formula & method & smallest direct gap [eV] \\
\hline
AlAs (2 K) & experiment & 3.1 \\
CdIn2Se4 (β, absorption, 300 K) & experiment & 1.5 \\
As2Se3 (optical absorption and photoconduction) & experiment & 2.2 \\
Si (E0' transition, wavelength modulation, 5 K) & experiment & 3.4 \\